Laboratory data

| formula | density [g/cm³], lab-measured |
|---|---|
| MnWO4 (huebnerite) | 7.1 |
| FeO (wustite) | 5.5 |
| CaFe3O(Si2O7)(OH) (ilvaite, monoclinic) | 4 |
| VO (cubic) | 5.76 |